Ca10(PO4)6F2 (apatite, 298.15 K) by measurement -> formation enthalpy -13744 kJ/mol
NaCl (298 K) by measurement -> formation enthalpy -411 kJ/mol